Measured properties

Si3N4 (ceramic, hot-pressed at 1600 C, mostly α with some β, glassy grain boundary phase) by measurement -> Young's modulus 331 GPa
Au (along [110]) by measurement -> Young's modulus 81 GPa
TiO2 (density 4100 kg/m3, read from graph) by measurement -> Young's modulus 254.5 GPa
BeO (ceramic, 99.5% BeO) by measurement -> Young's modulus 344 GPa
Sn (polycrystal, as cast, 298 K) by measurement -> Young's modulus 44.72 GPa
Ni76P24 (amorphous, film, in-plane, in the basal plane) by measurement -> Young's modulus 100 GPa
SiO2 (amorphous, fused quartz) by measurement -> Young's modulus 71.706 GPa
C (graphite-2H, along c, 298 K) by measurement -> Young's modulus 36.364 GPa
Ni (polycrystal, quasistatic, commercial heat-exchanger material, 925 K) by measurement -> Young's modulus 163 GPa
TiN (film, pulsed laser deposited at room temperature on steel, compressive residual stress, approximate, 298 K) by measurement -> Young's modulus 250 GPa
B (fiber, 298 K) by measurement -> Young's modulus 352 GPa
SiO2 (amorphous, fused silica, 298 K) by measurement -> Young's modulus 70.3 GPa
Pb (bulk reference value) by measurement -> Young's modulus 16 GPa
Ni (purity above 98%) by measurement -> Young's modulus 215 GPa
Zr (α, hcp, along c, 298 K) by measurement -> Young's modulus 125 GPa
Al2O3 (ceramic, 99.5% Al2O3) by measurement -> Young's modulus 400 GPa
La2CuO4 (ceramic, corrected to zero porosity) by measurement -> Young's modulus 161.1 GPa
CdTe (polycrystal, hot-pressed Irtran, 373 K) by measurement -> Young's modulus 31 GPa
Co78Si9B13 (amorphous, metallic glass) by measurement -> Young's modulus 132.7 GPa
CaCO3 (calcite, isotropic mean value for mineral) by measurement -> Young's modulus 81 GPa
Al2O3 (ceramic, sintered) by measurement -> Young's modulus 372 GPa
Al2O3 (ceramic) by measurement -> Young's modulus 406.79 GPa
Ta by measurement -> Young's modulus 196 GPa
SiC (ceramic, dense, single-phase, 298 K) by measurement -> Young's modulus 480 GPa